Table 7. Band gap of some solids
Material	E_g (eV)
Na4MgSi2Se6	2.85
Na8Mn2(Ge2Se6)2	1.95